Measured properties

CeNi4Cr (P6/mmm, polycrystal, CaCu5 type) by measurement -> unit cell a = 4.93 Å, c = 4.04 Å
LiC6 (stage 1 graphite intercalation compound, c equals interlayer spacing, along c) by measurement -> unit cell c = 3.73 Å
Cr2.04Se3 (P-31c, trigonal) by measurement -> unit cell a = 6.28 Å, c = 11.64 Å
ThSi2 (I41/amd, ThSi2 type) by measurement -> unit cell a = 4.13 Å, c = 14.35 Å
MgS (rock salt) by measurement -> unit cell a = 5.2 Å
LaAlO3 (rhombohedral perovskite) by measurement -> unit cell a = 5.36 Å, c = 13.12 Å
B2CN (hexagonal, synthesized with Ni catalyst) by measurement -> unit cell c = 3.35 Å
GaN (P63mc, wurtzite, along c) by measurement -> unit cell c = 5.18 Å
TiO2 (TiO2 II) by measurement -> unit cell a = 4.53 Å, b = 5.5 Å, c = 4.9 Å
CuCl (P63mc, wurtzite, 298 K) by measurement -> unit cell a = 3.91 Å, c = 6.42 Å
ZnTe (F-43m, zincblende, 300 K) by measurement -> unit cell a = 6.13 Å
La10Si6O27 (P3, apatite) by measurement -> unit cell a = 9.72 Å, c = 7.19 Å
Xe (Fm-3m, fcc, 162 K) by measurement -> unit cell a = 6.35 Å
Hf (α, hcp) by measurement -> unit cell a = 3.19 Å, c = 5.05 Å
Ag3Pb6(Sb8Bi3)S24 (holubite, monoclinic) by measurement -> unit cell a = 19.37 Å, b = 13.2 Å, c = 8.65 Å
Tl2Al22O34 (P63/mmc, β-alumina) by measurement -> unit cell a = 5.6 Å, c = 22.91 Å
Ba5Al7Si11N25 (orthorhombic) by measurement -> unit cell a = 9.59 Å, b = 21.4 Å, c = 5.89 Å
(ZrO2)92(Y2O3)7.75(Tb4O7)0.25 (Fm-3m, powder, cubic (c-ZrO2), as-grown, before annealing) by measurement -> unit cell a = 5.14 Å
YB6 (Pm-3m, CaB6 type) by measurement -> unit cell a = 4.08 Å
Sc2Co (I4/mcm, CuAl2 type) by measurement -> unit cell a = 6.37 Å, c = 5.62 Å
Ce (fcc, 298 K) by measurement -> unit cell a = 5.16 Å
PbFe3(SO4)(PO4)(OH)6 (R-3m, corkite) by measurement -> unit cell a = 7.28 Å, c = 16.82 Å
NaAl11O17 (β-Al2O3) by measurement -> unit cell a = 5.58 Å, c = 22.45 Å
Li3As (P63/mmc, hexagonal D0_18) by measurement -> unit cell a = 4.4 Å, c = 7.83 Å